Laboratory data

composition, source, bulk modulus [GPa]
"Ca5(PO4)3OH (hydroxyapatite, mineral)", lab-measured, 89
ZnF2 (adiabatic), lab-measured, 105.2